composition	Curie-Weiss temperature (measured) [K]
DyAl2 (Fd-3m, C15)	68
EuC2	14
MnF3 (C2/c, monoclinic)	8
Nd2PdSi3	18
EuRu2Ge2	62
NdRu2Ge2	44
V7O13	-38
UIr2Zn20	-86